Laboratory data

- Si (interstitial component, for Pd, 975 to 1593 K): diffusion prefactor D0 (measured) 0.000295 cm²/s
- V (for V, 997 to 1815 K): diffusion prefactor D0 (measured) 0.288 cm²/s
- NaCl (intrinsic region, for Na): diffusion prefactor D0 (measured) 3.1 cm²/s
- NaCl (for Rb, 872 to 1060 K): diffusion prefactor D0 (measured) 205 cm²/s
- Zr (P63/mmc, polycrystal, α, for Mo, 873 to 1123 K): diffusion prefactor D0 (measured) 6.22e-08 cm²/s
- U (Im-3m, γ, bcc, for U): diffusion prefactor D0 (measured) 0.00181 cm²/s
- Pt (second term of two-exponential fit, for Pt, 1523 to 1998 K): diffusion prefactor D0 (measured) 0.6 cm²/s
- Mn0.015Zr0.985 (polycrystal, for Zr, 1173 to 1473 K): diffusion prefactor D0 (measured) 0.000217 cm²/s